Measured properties

Mg (polycrystal, hot-extruded, 0.12% porosity) by measurement -> Vickers hardness 41 kgf/mm²